Measured properties

In the laboratory, NaAl(SO4)2(H2O)12 (Pa-3, at 589 nm, cubic, H4_15 type) shows a refractive index of 1.4388.

In the laboratory, Al2SiO4F2 (at 589 nm, topaz, colourless gem, least principal value) shows a refractive index of 1.61.

In the laboratory, BaF2 (at 2200 nm) shows a refractive index of 1.46.

According to lab measurements, ZnFe2(PO4)2(OH)2 (at 589 nm, greatest principal value) has a refractive index of 1.795.

In the laboratory, KAlSi3O8 (at 589 nm, orthoclase, approximate mean, 298 K) shows a refractive index of 1.52.

In the laboratory, BN (ceramic, at 1e+06 nm, at 300 GHz, partly sample-dependent) shows a refractive index of 2.14.

According to lab measurements, SiC (at 4000 nm, cubic β) has a refractive index of 2.508.

According to lab measurements, Tl2Cu(SeO4)2(H2O)6 (at 589 nm, monoclinic, middle principal value) has a refractive index of 1.6565.